compound, source, unit cell
"BiFe0.98Mn0.02O3 (R3c, film, on 80 nm Sr2Bi4Ti5O18 buffer, mixed with Pnma phase)", lab-measured, c = 13.828 Å
Ti0.258Ni0.242Al0.500 (298 K), lab-measured, a = 11.9 Å
"LiIO3 (P63, α)", lab-measured, c = 5.172 Å
"BN (zincblende, 298 K)", lab-measured, a = 3.615 Å
BaFe2As2, lab-measured, c = 13.017 Å
"SrIrO3 (polycrystal, monoclinic distortion of hexagonal BaTiO3 structure)", lab-measured, "a = 5.604 Å, b = 9.618 Å, c = 14.17 Å"
"(NH4)2PdCl6 (Fm-3m, K2PtCl6 type)", lab-measured, a = 9.84 Å
Nd0.5Sr0.5MnO3 (orthorhombic Pnma), lab-measured, "a = 5.432 Å, b = 7.633 Å, c = 5.476 Å"
"FeSe (P4/nmm, tetragonal, PbO type, Se-deficient FeSe1-x)", lab-measured, "a = 3.774 Å, c = 5.525 Å"
(NH4)2CdNi(NO2)6 (J2_1 or related), lab-measured, a = 10.43 Å
"FeCr2S4 (Fd-3m, powder, daubreelite)", lab-measured, a = 9.981 Å
"AlLi (Fd-3m, δ (B32))", lab-measured, a = 6.38 Å
"ZrH1.93 (ε, face-centred tetragonal cell, in two-phase Zr-Y hydride, 298 K)", lab-measured, a = 4.976 Å
"MoGe2 (I4/mmm, MoSi2 type, high-temperature phase)", lab-measured, a = 3.31 Å
"NaClO4 (cubic, H0_5 type, 618 K)", lab-measured, a = 7.17 Å
NaTaO3 (monoclinic perovskite), lab-measured, "a = 3.893 Å, b = 3.89 Å, c = 3.893 Å"